compound & method & melting point [K] \\
\hline
Ti2O3 (trigonal) & experiment & 2103 \\
Ne (solid) & experiment & 24.41 \\
FeSi2 & experiment & 1490 \\
CaMoO4 (I41/a, scheelite) & experiment & 1753 \\